According to lab measurements, PbTiO3 (tetragonal perovskite, 298 K) has a spontaneous polarisation of 75 μC/cm².